Experiment gives Ge (P43212, γ-Ge, tetragonal, metastable, decompressed from β-Ge) a unit cell of a = 5.93 Å, c = 6.98 Å.
Experiments find that YBa2Cu3O6.9 (orthorhombic) has a unit cell of a = 3.82 Å, b = 3.89 Å, c = 11.68 Å.